Measured properties

Experiment gives Rb2Sn2S8 a band gap of 2.16 eV. Experiment gives Bi2S3 (0 K) a band gap of 1.45 eV. Experiments find that Cu2FeSnSe4 (I-42m, film, stannite, sputtered and selenized film) has a band gap of 1.1 eV. Experiments find that InN (P63mc, wurtzite, direct) has a band gap of 0.65 eV. Experiment gives SnSe2 (P-3m1, CdI2 type, indirect, forbidden transitions, optical absorption edge, 300 K) a band gap of 1.0 eV. Experiment gives ZnTe (n=1 exciton energy plus exciton binding energy, cathodoluminescence and reflectivity, 22 K) a band gap of 2.39 eV. Experiments find that Cu5FeS4 (bornite) has a band gap of 1.0 eV. Experiments find that Cu2Se (cubic, indirect) has a band gap of 1.4 eV.